Values from experiment

[experimental] MgSO4 (293 K): refractive index = 1.56
[experimental] Ca0.59Sr0.41SiO3 (μ, along c): refractive index = 1.65
[experimental] LiNbO3 (in the basal plane): refractive index = 2.2
[experimental] (UO2)2(SO4)2(H2O)5 (P21/c, at 589 nm, shumwayite, least principal value): refractive index = 1.581
[experimental] PbZrO3 (at 589 nm, greatest principal value): refractive index = 2.2
[experimental] Al2O3 (film, RF sputtered, Al2.1O3 with about 5% Ar): refractive index = 1.66
[experimental] Cr2O3 (film, at 488 nm): refractive index = 2.312
[experimental] GaAs (static (long-wavelength) value): refractive index = 3.3